{"formula": "Cu (at 2250 nm)", "source": "measured", "refractive index": 1.03}